Band gap
- CuIn5Se8: 1.32 eV
- Cu3AsS4: 1.24 eV